| Crystal | Forbidden gap (eV) |
|---|---|
| CuTeCl | 1.4 |
| LiGaTe2 | 2.31 |